Reported measurements

| compound | density [g/cm³], experimental |
|---|---|
| GdSi2 (tetragonal, theoretical density) | 6.19 |
| Na4BeAlSi4O12Cl (I-4, tugtupite) | 2.3 |
| Be (technical grade) | 1.82 |
| Pb(Sc0.5Ta0.5)O3 (perovskite-type) | 9.051 |
| Rb2TeCl6 (Fm-3m, K2PtCl6 type, under toluene, 298 K) | 3.144 |
| Hg5O4Cl2 (Ibam, pinchite, natural mineral specimen) | 9.5 |
| Cu2Te (P6/mmm, hexagonal, calculated (X-ray) density) | 7.41 |
| HfSe2 (hexagonal) | 7.46 |
| CaO2(H2O)8 (tetragonal, 298 K) | 1.7 |
| CaF2 (fluorite, approximate specific gravity) | 3.2 |
| PbGa2S4 (orthorhombic, calculated from X-ray cell) | 4.94 |
| FeMoO4 (C2/m, β (MnMoO4 type, monoclinic)) | 4.368 |